Laboratory data

When TaSe2 (P63mc, 4H(c)) is measured, the unit cell is a = 3.436 Å, c = 25.532 Å. When Al2Mn3(SiO4)3 (spessartite) is measured, the unit cell is a = 11.6 Å. When CsV2F6 (orthorhombic pyrochlore) is measured, the unit cell is a = 7.445 Å, b = 7.474 Å, c = 10.442 Å. When TbS (cubic) is measured, the unit cell is a = 5.517 Å. Researchers measured Se (α-cubic) and found that its unit cell is a = 2.97 Å. When MoO3 (film, orthorhombic, minor phase (6.05%) in 5 at.% Mo-doped In2O3 film) is measured, the unit cell is a = 3.94 Å, b = 13.946 Å, c = 3.663 Å. When Tl6Ba4O13 (orthorhombic) is measured, the unit cell is a = 5.748 Å, b = 7.164 Å, c = 9.572 Å. When Cu2Y2O5 (powder, orthorhombic indexing, short axis c') is measured, the unit cell is c = 3.495 Å.